Experimental results

When Cu (heat of sublimation at 0 K, 0 K) is measured, the cohesive energy is 82.2 kcal/mol.